formula & method & thermal conductivity [W/(m K)] \\
\hline
Al2O3 (ceramic, sample density 3.8 g/cm3, 1573 K) & experiment & 6 \\